Laboratory data

Q: What melting point has been measured for Sn2BiCl7?
A: 230 °C.

Task: give the experimental result for CdTeO3 (monoclinic).
Answer: melting point 695 °C

Task: give the experimental result for La2Tl.
Answer: melting point 1200 °C

Task: give the experimental result for Cd (freezing point).
Answer: melting point 321.11 °C

Task: give the experimental result for Sm2(MoO4)3.
Answer: melting point 1130 °C

Task: give the experimental result for InAs2Te4 (hexagonal, incongruent).
Answer: melting point 370 °C

Task: give the experimental result for MgZn (incongruent, peritectic).
Answer: melting point 349 °C

Task: give the experimental result for Mg2Pb.
Answer: melting point 538 °C